When Ti2AlN (along a) is measured, the linear thermal expansion coefficient is 8.6 10⁻⁶/K.
When SiC (beta, 1000 K) is measured, the linear thermal expansion coefficient is 4.92 10⁻⁶/K.